Measurements on PbO (average index) yield a refractive index of 2.61.

By experiment, one obtains for ZnS (F-43m, at 1550 nm, sphalerite) a refractive index of 2.27.

By experiment, one obtains for LiNbO3 (at 1318 nm, along c) a refractive index of 2.1454.

By experiment, one obtains for SiO2 (at 589 nm, keatite, single listed value) a refractive index of 1.52.

By experiment, one obtains for MgF2 (at 1000 nm) a refractive index of 1.363.

By experiment, one obtains for Na2H2P2O7 (at 589 nm, orthorhombic, middle principal value) a refractive index of 1.514.

By experiment, one obtains for MgO (at 589 nm, periclase) a refractive index of 1.732.

By experiment, one obtains for NaNO3 (at 589 nm, trigonal, least principal value) a refractive index of 1.336.

By experiment, one obtains for Fe3(PO4)2(H2O)8 (at 589 nm, vivianite, fresh, unoxidised, greatest principal value) a refractive index of 1.627.

By experiment, one obtains for Na2H2P2O7(H2O)6 (at 671 nm, greatest principal value) a refractive index of 1.4617.

Measurements on Se (monoclinic, greatest principal value) yield a refractive index of 2.91.

Measurements on Ge (rounded) yield a refractive index of 4.

Measurements on PbMoO4 (wulfenite, red light, in the basal plane) yield a refractive index of 2.402.

By experiment, one obtains for Na0.2Ca0.8Al1.8Si2.2O8 (P-1, at 589 nm, bytownite, least principal value) a refractive index of 1.566.

By experiment, one obtains for MgAl(SO4)2F(H2O)18 (at 589 nm, wilcoxite, greatest principal value) a refractive index of 1.438.

By experiment, one obtains for H6K3Al5(PO4)8(H2O)13 (at 589 nm, greatest principal value) a refractive index of 1.515.

By experiment, one obtains for SbF3 (at 589 nm, least principal value) a refractive index of 1.574.

Measurements on KNbO3 (at 1500 nm, orthorhombic, least principal value, 295 K) yield a refractive index of 2.1029.

By experiment, one obtains for HIO3 (at 600 nm, α, axes in IRE convention, c = 5.5379 A, along c, 298 K) a refractive index of 1.8409.

Measurements on Pb5(PO4)3Cl (P63/m, at 589 nm, pyromorphite, along c) yield a refractive index of 2.048.

By experiment, one obtains for Y2O3 (film, approximate) a refractive index of 1.8.

Measurements on SrAlF4(OH)(H2O) (C2/c, at 589 nm, acuminite, greatest principal value) yield a refractive index of 1.463.

Measurements on Pb2Al4(CO3)4(OH)8(H2O)3 (Pmma, at 589 nm, dundasite, least principal value) yield a refractive index of 1.602.

Measurements on SmCl3(H2O)6 (at 589.3 nm, monoclinic, least principal value) yield a refractive index of 1.57.

Measurements on Al2SiO5 (sillimanite, average over directions, visible) yield a refractive index of 1.65.

Measurements on Ca4Al2(OH)14(H2O)6 (at 589 nm, hydrocalumite, middle principal value) yield a refractive index of 1.553.

By experiment, one obtains for Cu (film, at 190 nm, evaporated) a refractive index of 0.88.

Measurements on Cu (film, at 617 nm) yield a refractive index of 0.3.

By experiment, one obtains for (NH4)3HP2O7 (P21/c, at 589 nm, middle principal value) a refractive index of 1.521.

By experiment, one obtains for ZnO (film, at 632.8 nm, hexagonal) a refractive index of 1.93.

By experiment, one obtains for NaAl2(AlSi3O10)(OH)2 (at 589 nm, paragonite) a refractive index of 1.602.

Measurements on Pb9Ca5MnSi9O33 (P3, at 589 nm, ganomalite, along c) yield a refractive index of 1.945.